Laboratory data

Task: give the experimental result for CsBr (193 to 293 K).
Answer: volume thermal expansion coefficient 146 10⁻⁶/K

Task: give the experimental result for MnO (Fm-3m, rocksalt (B1), average up to 1000 C).
Answer: volume thermal expansion coefficient 35 10⁻⁶/K

Task: give the experimental result for Li (273 to 368 K).
Answer: volume thermal expansion coefficient 168 10⁻⁶/K

Q: What volume thermal expansion coefficient has been measured for ZrSiO4 (I41/amd, zircon, 298 K)?
A: 9.1 10⁻⁶/K.

Q: What volume thermal expansion coefficient has been measured for MgSiO3 (R-3, ilmenite, 300 K)?
A: 17 10⁻⁶/K.

Q: What volume thermal expansion coefficient has been measured for ZrW2O8 (cubic, from lattice parameter, 200 K)?
A: -28 10⁻⁶/K.

Q: What volume thermal expansion coefficient has been measured for Sn (β (white tin, tetragonal), 423 K)?
A: 80 10⁻⁶/K.

Q: What volume thermal expansion coefficient has been measured for CaSiO3 (wollastonite, 298 K)?
A: 24 10⁻⁶/K.

Q: What volume thermal expansion coefficient has been measured for K (Im-3m, bcc, 273 to 323 K)?
A: 250 10⁻⁶/K.

Q: What volume thermal expansion coefficient has been measured for FeCr2O4 (Fd-3m, chromite, 300 K)?
A: 9.9 10⁻⁶/K.

Task: give the experimental result for KBr (Fm-3m, NaCl type, 303 to 348 K).
Answer: volume thermal expansion coefficient 120 10⁻⁶/K

Q: What volume thermal expansion coefficient has been measured for Pt (fcc)?
A: 27 10⁻⁶/K.

Q: What volume thermal expansion coefficient has been measured for Pr (P63/mmc, α, double close-packed hexagonal, 297 K)?
A: 20 10⁻⁶/K.

Task: give the experimental result for Mg2Si2O6 (Pbca, orthoenstatite, 293 to 1357 K).
Answer: volume thermal expansion coefficient 42 10⁻⁶/K

Q: What volume thermal expansion coefficient has been measured for Pt (293 K)?
A: 26 10⁻⁶/K.

Q: What volume thermal expansion coefficient has been measured for NaCrSi2O6 (C2/c, ureyite, 297 to 873 K)?
A: 20 10⁻⁶/K.

Task: give the experimental result for Mg2SiO4 (olivine).
Answer: volume thermal expansion coefficient 41 10⁻⁶/K

Task: give the experimental result for UO2.03 (Fm-3m, uraninite, 300 K).
Answer: volume thermal expansion coefficient 24 10⁻⁶/K

Q: What volume thermal expansion coefficient has been measured for Mg1.8Fe0.2SiO4 (Pnma, olivine, 600 K)?
A: 34 10⁻⁶/K.

Task: give the experimental result for Mg3Al2Si3O12 (Ia-3d, pyrope, 298 to 973 K).
Answer: volume thermal expansion coefficient 32 10⁻⁶/K

Q: What volume thermal expansion coefficient has been measured for LiI (mean over range, 194 to 273 K)?
A: 167 10⁻⁶/K.

Task: give the experimental result for Dy (297 K).
Answer: volume thermal expansion coefficient 30 10⁻⁶/K

Task: give the experimental result for CaF2 (313 K).
Answer: volume thermal expansion coefficient 57 10⁻⁶/K

Task: give the experimental result for MgAl2O4 (300 K).
Answer: volume thermal expansion coefficient 21 10⁻⁶/K